Q: What unit cell has been measured for MgCa2Si2O7 (P-421m, åkermanite)?
A: a = 7.84 Å, c = 5.01 Å.

Task: give the experimental result for Li2Se (Fm-3m, fluorite).
Answer: unit cell a = 6 Å

Task: give the experimental result for LiPZn (F-43m, MgAgAs type).
Answer: unit cell a = 5.78 Å

Q: What unit cell has been measured for Pd2Al3 (P-3m1, D5_13)?
A: a = 4.219 Å, c = 5.161 Å.

Q: What unit cell has been measured for Cu16Mg6Si7 (face-centred cubic)?
A: a = 11.67 Å.

Task: give the experimental result for CaScAlSiO6 (powder, clinopyroxene).
Answer: unit cell a = 9.886 Å, b = 8.996 Å, c = 5.448 Å

Q: What unit cell has been measured for NH4H2PO4 (I-42d, tetragonal)?
A: a = 7.499 Å, c = 7.553 Å.

Q: What unit cell has been measured for CaSO4 (oC24)?
A: a = 6.24 Å.

Task: give the experimental result for Na2(H2O)2Al2Si3O10 (natrolite).
Answer: unit cell a = 18.293 Å, b = 18.638 Å, c = 6.585 Å

Q: What unit cell has been measured for MnGeO3 (R-3, ilmenite, high-pressure phase)?
A: a = 5.013 Å.

Task: give the experimental result for Ni3N (P6322, Fe3N type).
Answer: unit cell a = 2.66 Å, c = 4.304 Å

Task: give the experimental result for NaSrPO4 (hexagonal).
Answer: unit cell a = 10.67 Å, c = 5.82 Å